Reported measurements

PbZr0.53Ti0.47O3 (film, perovskite, doped with 2 at% Nb, fired at 650 C) by measurement -> spontaneous polarisation 22 μC/cm²
NH4In(SO4)2(H2O)12 (along [111], 125 K) by measurement -> spontaneous polarisation 1.2 μC/cm²
Pb5Ge3O11 (remanent, Czochralski-grown, along c, 298 K) by measurement -> spontaneous polarisation 4.8 μC/cm²
KH2PO4 (below Curie temperature) by measurement -> spontaneous polarisation 4.8 μC/cm²
BiFeO3 (film, epitaxial (111) film, approximate, along [111]) by measurement -> spontaneous polarisation 100 μC/cm²
K4Ru(CN)6(H2O)3 (208 K) by measurement -> spontaneous polarisation 1.4 μC/cm²
KH2PO4 (maximum, far below Curie point) by measurement -> spontaneous polarisation 5 μC/cm²
BaTiO3 (film, saturation polarisation, poled untextured polycrystalline MOCVD film) by measurement -> spontaneous polarisation 16 μC/cm²